Measured properties

- PbF2: bulk modulus (measured) 60 GPa
- Tb (P63/mmc, hcp): bulk modulus (measured) 40 GPa
- Ti3SiC2 (MAX phase): bulk modulus (measured) 206 GPa
- CaO (Fm-3m, lime, adiabatic): bulk modulus (measured) 106 GPa
- W (isotropic average from single-crystal elastic constants, 673 K): bulk modulus (measured) 304 GPa
- CO2 (I, high-pressure phase, zero-pressure value): bulk modulus (measured) 6 GPa
- Mg2SiO4 (forsterite, adiabatic, Voigt-Reuss-Hill average, 298 K): bulk modulus (measured) 128 GPa
- EuO (Fm-3m, halite, isothermal): bulk modulus (measured) 97 GPa